Measured properties

- BaLa4Ti4O15 (P-3c1, ceramic, microwave frequency, textured ceramic with [001] grain orientation): static permittivity (measured) 53
- SiO2 (cristobalite): static permittivity (measured) 3.8
- GaAs (cubic): static permittivity (measured) 13.2
- Li0.7Fe1.9Ti0.4O4 (ceramic, spinel, low-loss sample): static permittivity (measured) 11
- NaAgMoO4 (ceramic, spinel-like, microwave frequency, sintered at 400 °C): static permittivity (measured) 7.9
- ZnTe (component 11, clamped and unclamped equal, 298 K): static permittivity (measured) 10.1
- KTa0.55Nb0.45O3 (film): static permittivity (measured) 1412
- Ba(Yb0.5Nb0.5)O3 (ceramic, microwave): static permittivity (measured) 36
- Pb(In0.5Nb0.5)0.24(Mg0.3333Nb0.6667)0.49Ti0.27O3 (perovskite, 3m, single-domain, [111]-poled, constant stress, in the basal plane, 298 K): static permittivity (measured) 5800
- BaTiO3 (perovskite, ferroelectric phase, single-domain, in the basal plane, 298 K): static permittivity (measured) 5000
- LiH3(SeO3)2 (epsilon22 component, 298 K): static permittivity (measured) 12.9
- LiH3(SeO3)2 (component eps33, 298 K): static permittivity (measured) 46
- CdS (hexagonal 6mm, constant stress (free), along c): static permittivity (measured) 10.3
- Bi0.34Pb0.66Sc0.34Ti0.66O3 (film, tetragonal perovskite, sol-gel 250 nm film on Pt/Ti/SiO2/Si, multiple crystallization process, loss 0.08): static permittivity (measured) 1429
- BaNd0.4Sm1.6Ti5O14 (ceramic, at microwave frequency): static permittivity (measured) 63.2
- Ba8Ta4Ti3O24 (ceramic, microwave frequency): static permittivity (measured) 40
- LiCl (Fm-3m, NaCl type): static permittivity (measured) 11.95
- TiO2 (tetragonal, at 23 GHz, in the basal plane, 77 K): static permittivity (measured) 121
- KH2AsO4 (tetragonal, clamped, along a): static permittivity (measured) 53
- Ba3MgTa2O9 (ceramic, perovskite, microwave frequency): static permittivity (measured) 25
- ErTiTaO6 (ceramic, euxenite, microwave frequency): static permittivity (measured) 20.6
- Ba0.7Sr0.3TiO3 (film, 300 nm film, MOD, Au and Pt electrodes): static permittivity (measured) 563
- Sr(Al0.5Ta0.5)O3 (ceramic, perovskite, microwave frequency): static permittivity (measured) 12
- SiO2 (hexagonal, along c, 298 K): static permittivity (measured) 4.6
- SnO2: static permittivity (measured) 12.6
- ZrO2 (film, at 1 MHz, sol-gel, mixed tetragonal and monoclinic, strong frequency dispersion): static permittivity (measured) 11.5
- NiWO4 (eps22, 5 to 500 kHz, along b, 298 K): static permittivity (measured) 13.6
- Ca3TaGa3Si2O14 (langasite type, along a, 298 K): static permittivity (measured) 16.5
- SnTe3O8 (ceramic, microwave frequency): static permittivity (measured) 37.3
- BaTiO3 (ceramic, undoped, poled, free (eps33T), 92.4% dense): static permittivity (measured) 3270
- PbNb2O6: static permittivity (measured) 250
- RbBr (Fm-3m, B1, at 0.86 MHz, relative to benzene standard): static permittivity (measured) 4.87